PbTe (2.6e+18 carriers per cm³, p-type, Au-doped 2.7e-3 at.%, Hall, 77 K) by measurement -> hole mobility 7700 cm²/(V s)
CdTe (F-43m, zincblende, unintentionally doped) by measurement -> hole mobility 80 cm²/(V s)
Si (77 K) by measurement -> hole mobility 6000 cm²/(V s)
ZnTe (intrinsic, 298 K) by measurement -> hole mobility 200 cm²/(V s)
UO2 (p-type, product of Hall coefficient and conductivity, Hall, 213 K) by measurement -> hole mobility 40 cm²/(V s)
CuInS2 (I-42d, 1e+17 carriers per cm³, chalcopyrite, p-type, annealed under maximum S or Se pressure, 298 K) by measurement -> hole mobility 15 cm²/(V s)
Cu3SbSe4 by measurement -> hole mobility 50 cm²/(V s)
Sb2Te3 (R-3m, film, 1.7e+19 carriers per cm³, p-type, 67 nm thick epitaxial film, in the basal plane, Hall, 298 K) by measurement -> hole mobility 229 cm²/(V s)
GaSb (polycrystal, 2.4e+16 carriers per cm³, p-type, undoped, 77 K) by measurement -> hole mobility 1973.9 cm²/(V s)
Bi2Te3 (rhombohedral, 300 K) by measurement -> hole mobility 515 cm²/(V s)
Cu29.66Zn9.88Sn11.60Mg2.39S10.23Se36.24 (I-4, film, 9.2e+17 carriers per cm³, kesterite, p-type polycrystalline film, composition from EDS, Hall, 298 K) by measurement -> hole mobility 1.09 cm²/(V s)
Sn (grey tin, 298 K) by measurement -> hole mobility 1000 cm²/(V s)
Si (film, 6e+16 carriers per cm³, p-type, Ga-doped, LPE from Sn, cooled 0.5 C/min) by measurement -> hole mobility 232 cm²/(V s)
Ge (minority carriers in n-type, drift) by measurement -> hole mobility 1700 cm²/(V s)
GeFe2O4 (Fd-3m, spinel, p-type, paramagnetic range, Hall, 200 to 320 K) by measurement -> hole mobility 2 cm²/(V s)
C (Fd-3m, film, 1.6e+21 carriers per cm³, diamond, heavily boron-doped, nanocrystalline, metallic, approximate, Hall, 298 K) by measurement -> hole mobility 1 cm²/(V s)